Measured properties

According to lab measurements, Ca0.35Fe0.65SiO3 (clinopyroxene) has a monoclinic angle β of 105.34 °.

In the laboratory, (NH4)2TeO2(OH)4 shows a monoclinic angle β of 103.89 °.

In the laboratory, Hg3CrO4S2 (edoylerite) shows a monoclinic angle β of 118.72 °.

In the laboratory, TlMnF4(H2O) (C2/c setting, 298 K) shows a monoclinic angle β of 103.66 °.

In the laboratory, U2FeS5 (monoclinic) shows a monoclinic angle β of 96.5 °.

According to lab measurements, NaGe (monoclinic) has a monoclinic angle β of 119.9 °.

In the laboratory, FeSO4(H2O) (szomolnokite) shows a monoclinic angle β of 118.7 °.

In the laboratory, K4(UO2)(CO3)2(O2)(H2O) shows a monoclinic angle β of 91.511 °.

In the laboratory, Cs2Re2Cl8(H2O) shows a monoclinic angle β of 95.13 °.

According to lab measurements, Rb(VO)Al(PO4)2(H2O) has a monoclinic angle β of 105.83 °.

According to lab measurements, Ti3O5 (high-temperature monoclinic (anosovite-like), 393 K) has a monoclinic angle β of 91 °.

According to lab measurements, CaNa2P2O7(H2O)4 (canaphite) has a monoclinic angle β of 106.13 °.

According to lab measurements, Zn3O(SO4)2 has a monoclinic angle β of 117.3 °.

According to lab measurements, NaK3P2O7(H2O)4 has a monoclinic angle β of 92.54 °.

According to lab measurements, AgTaO3 (monoclinic perovskite type) has a monoclinic angle β of 90.35 °.

According to lab measurements, NH4Sm(SO4)2(H2O)4 (powder, monoclinic) has a monoclinic angle β of 96.9 °.

In the laboratory, Na2HPO4 (nahpoite) shows a monoclinic angle β of 116 °.

According to lab measurements, Ca2B5O8(OH)2Cl (hilgardite) has a monoclinic angle β of 90 °.

According to lab measurements, CaB2U2O10 (monoclinic) has a monoclinic angle β of 96.97 °.

According to lab measurements, PrP5O14 (monoclinic I) has a monoclinic angle β of 89.5 °.

In the laboratory, MnWO4 shows a monoclinic angle β of 91.08 °.

In the laboratory, Er(PO3)3 (monoclinic Pm form) shows a monoclinic angle β of 91.82 °.

In the laboratory, Na8Pb2(Si2Se6)2 (monoclinic) shows a monoclinic angle β of 107.29 °.

In the laboratory, VCsHP3O10 shows a monoclinic angle β of 110.76 °.

In the laboratory, CaMg(UO2)(CO3)3(H2O)12 (swartzite) shows a monoclinic angle β of 99.43 °.

In the laboratory, CaAl2(Al2Si2O10)(OH)2 (margarite-2M1) shows a monoclinic angle β of 95.48 °.

According to lab measurements, LiAlB2O5 (powder) has a monoclinic angle β of 120.05 °.

According to lab measurements, BaFeO2.5 (monoclinic, oxygen-vacancy-ordered) has a monoclinic angle β of 98.81 °.

According to lab measurements, Sr2RhF7 (monoclinic) has a monoclinic angle β of 91 °.

In the laboratory, Li2MoTeO6 shows a monoclinic angle β of 94.742 °.

In the laboratory, Ba2DyAlO5 (monoclinic) shows a monoclinic angle β of 117.1 °.

In the laboratory, Y2FeBe2Si2O10 (gadolinite) shows a monoclinic angle β of 90.5 °.